[measured] VCl2: Néel temperature = 35 K
[measured] YbNi3Al9 (R32, ErNi3Al9 type): Néel temperature = 3.4 K
[measured] UPd2Ge2 (I4/mmm, ThCr2Si2 type): Néel temperature = 140 K
[measured] La0.5Ca0.5MnO3 (CE-type, from ferromagnetic state, coincides with charge ordering): Néel temperature = 135 K
[measured] CrS1.17: Néel temperature = 153 K
[measured] La0.45Sr0.55MnO3 (film, tetragonal perovskite, 100 nm epitaxial film strained on SrTiO3 (001)): Néel temperature = 230 K
[measured] Pr (polycrystal, double hexagonal close packed, polycrystalline samples only; no ordering in single crystals above 1.5 K): Néel temperature = 25 K
[measured] Nd0.5Sr0.5MnO3 (approximate; coincides with charge/orbital ordering; ferromagnetic above this): Néel temperature = 160 K
[measured] MnF2 (body-centred tetragonal cation lattice): Néel temperature = 67 K
[measured] Fe2TeO6 (powder): Néel temperature = 209 K
[measured] Mn0.76Pd0.24 (γ, disordered alloy, approximate): Néel temperature = 250 K
[measured] CoAl2O4 (Fd-3m, spinel, sample dependent): Néel temperature = 9.8 K
[measured] ErFeO3 (orthorhombic, Fe sublattice ordering, hydrothermal sample): Néel temperature = 636 K
[measured] Tm (antiferromagnetic to paramagnetic transition): Néel temperature = 57 K
[measured] TbPdSn: Néel temperature = 19 K
[measured] SrMnO3 (4H, upper transition, order within face-sharing octahedra dimers): Néel temperature = 350 K